Experimental results

formula, source, core-level binding energy [eV]
"Ga (2s, for Ga)", experimental, 1298
"Mo (3d5/2, for Mo)", experimental, 227.4